Measured properties

formula	standard entropy (experimental) [J/(mol K)]
Tm (P63/mmc, hcp, 298 K)	74